| formula | bond length [Å], measured |
|---|---|
| Ag4P2S7 (C2/c, average in PS4 tetrahedron, for P-S) | 2 |
| Tb (to 6 neighbours in adjacent layers, for Tb-Tb, 298 K) | 3.5 |
| AlSb (tetrahedral structure, zinc blende or wurtzite, for Al-Sb) | 2.7 |
| CeAs (Fm-3m, NaCl type (B1), for Ce-As) | 3 |
| PbMo6Se8 (R-3, Chevrel phase, average of two intracluster distances, for Mo-Mo) | 2.7 |
| V2O5 (Pmmn, orthorhombic, shortest V-O bond, for V-O, 298 K) | 1.6 |
| UAl8Fe4 (I4/mmm, ThMn12 type, for Fe-Fe) | 2.5 |
| V4Al23 (P63/mmc, β, hP54, for Al-V) | 2.5 |